Experimental results

[experimental] SiC (hexagonal): unit cell = a = 3.082 Å
[experimental] Pr2SiS5 (La2GeS5 type, monoclinic, unique axis c): unit cell = a = 7.775 Å, b = 7.514 Å, c = 12.489 Å
[experimental] YbS (Fm-3m): unit cell = a = 5.692 Å
[experimental] SiC (21R): unit cell = a = 3.079 Å, c = 52.89 Å
[experimental] Nd1.855Ce0.145CuO4.02 (ceramic, annealed 5 h in argon): unit cell = a = 3.944 Å, c = 12.079 Å
[experimental] TbPO4 (I41/amd, tetragonal): unit cell = a = 6.94 Å, c = 6.068 Å
[experimental] PbI2 (R-3m, CdCl2 type): unit cell = a = 4.557 Å
[experimental] CeMn4Al8 (I4/mmm, CeMn4Al8 type (ordered ThMn12)): unit cell = a = 9.02 Å, c = 5.11 Å
[experimental] Ir3Si2: unit cell = a = 3.96 Å, c = 5.12 Å
[experimental] W2C (hexagonal): unit cell = c = 4.728 Å
[experimental] CdS (α, hexagonal): unit cell = a = 4.135 Å, c = 6.749 Å
[experimental] Lu3Fe5O12 (Ia-3d, garnet, 298 K): unit cell = a = 12.27 Å